Measured properties

Task: give the experimental result for Ti7.07S12 (R-3m, 12R).
Answer: unit cell a = 3.42 Å, c = 34.32 Å

Task: give the experimental result for Mg2Al4Si5O18 (hexagonal cordierite, regression of lattice parameter data, value at 0 C, 273 K).
Answer: unit cell a = 9.781 Å, c = 9.34 Å

Q: What unit cell has been measured for YbMnO3 (orthorhombic perovskite (high-pressure phase), quenched from high pressure)?
A: c = 7.3 Å.

Task: give the experimental result for Tl2Ba2CaCu2O8 (Tl-2212, self-flux grown, nominal oxygen content).
Answer: unit cell a = 3.855 Å

Task: give the experimental result for Sr10Al6Sm6Si30O7N54 (orthorhombic).
Answer: unit cell a = 17.069 Å, b = 33.324 Å, c = 9.954 Å

Q: What unit cell has been measured for PBr5?
A: a = 5.663 Å, b = 17.031 Å, c = 8.247 Å.

Q: What unit cell has been measured for CaMn(HAsO4)2(H2O)2 (fluckite)?
A: a = 8.459 Å, b = 7.613 Å, c = 6.968 Å.

Q: What unit cell has been measured for BaBrH (tP6)?
A: a = 4.57 Å.

Q: What unit cell has been measured for UTa2Al21?
A: a = 10.33 Å, c = 14.609 Å.

Task: give the experimental result for Cu1.70Cd0.05Te (hexagonal, low-temperature hexagonal phase, stable up to about 300 C).
Answer: unit cell a = 8.335 Å, c = 21.654 Å

Q: What unit cell has been measured for Rh2CuSn (Fm-3m, powder, L21 Heusler, 298 K)?
A: a = 6.146 Å.

Q: What unit cell has been measured for ZrTe (NiAs type)?
A: a = 3.95 Å.

Task: give the experimental result for K20Ga6Sb12.66 (hexagonal).
Answer: unit cell a = 17.8 Å, c = 5.438 Å

Q: What unit cell has been measured for CeCl3(H2O)7 (triclinic)?
A: a = 8.276 Å, b = 9.212 Å, c = 8.014 Å.

Task: give the experimental result for SrZn2Fe16O27 (P63/mmc, W-type hexagonal ferrite).
Answer: unit cell a = 5.908 Å, c = 32.745 Å

Q: What unit cell has been measured for BeCu (Pm-3m, γ, B2)?
A: a = 2.702 Å.

Task: give the experimental result for CrTa3S6 (P6322, polycrystal).
Answer: unit cell c = 12.126 Å

Q: What unit cell has been measured for OsTe2 (marcasite, 77 K)?
A: a = 5.28 Å, b = 6.402 Å, c = 4.048 Å.

Q: What unit cell has been measured for MgSO3(H2O)6 (Mg(H2O)6SO3 type)?
A: a = 8.84 Å, c = 9.06 Å.

Q: What unit cell has been measured for Rb2Pd3S4 (orthorhombic, K2Pd3S4 type)?
A: a = 10.715 Å, b = 26.623 Å, c = 6.114 Å.

Task: give the experimental result for VN (Fm-3m, powder, NaCl type, 302 K).
Answer: unit cell a = 4.135 Å

Q: What unit cell has been measured for K2AlC60 (fcc, nominal composition, from AlH3, under 1% Al present)?
A: a = 14.282 Å.

Q: What unit cell has been measured for K2PaF7?
A: a = 13.96 Å, b = 6.742 Å, c = 8.145 Å.

Task: give the experimental result for Na2Mg5(PO4)4(H2O)7 (bakhchisaraitsevite).
Answer: unit cell a = 8.309 Å, b = 12.906 Å, c = 17.486 Å

Q: What unit cell has been measured for Fe2B (I4/mcm, CuAl2 type (C16))?
A: a = 5.1 Å, c = 4.24 Å.

Q: What unit cell has been measured for Cr3Rh (Pm-3n, A15)?
A: a = 4.656 Å.

Q: What unit cell has been measured for ScB12 (tetragonal)?
A: a = 5.22 Å, c = 7.35 Å.

Task: give the experimental result for AuSn2 (brookite type).
Answer: unit cell a = 6.9 Å, b = 7.03 Å, c = 11.78 Å

Task: give the experimental result for Rb2SiF6 (Fm-3m, K2PtCl6 type (J1_1)).
Answer: unit cell a = 8.47 Å

Q: What unit cell has been measured for RbF (fcc, 298 K)?
A: a = 5.652 Å.

Q: What unit cell has been measured for CuSeO3(H2O)2 (orthorhombic)?
A: b = 9.1 Å, c = 7.36 Å.

Task: give the experimental result for TiN0.82 (Fm-3m, B1, 300 K).
Answer: unit cell a = 4.228 Å